Values from experiment

formula, source, temperature slope of the gap [meV/K]
SnO2 (tetragonal), measured, -0.2
"PbTe (direct gap, linear region above about 75 K)", measured, 0.45
SnS (indirect), measured, -0.405
"InN (P63mc, wurtzite, above 180 K)", measured, -0.18
"Ga0.47In0.53As (direct gap, derivative of Varshni fit to data, 298 K)", measured, -0.37
"CdS (shift of absorption edge, linear over range, optical absorption edge, 293 to 773 K)", measured, -0.65
Si (indirect gap), measured, -0.28